Values from experiment

Q: What density has been measured for MnB?
A: 6.37 g/cm³.

Task: give the experimental result for NaAlSi3O8 (albite, specific gravity, approximate, natural mineral).
Answer: density 2.62 g/cm³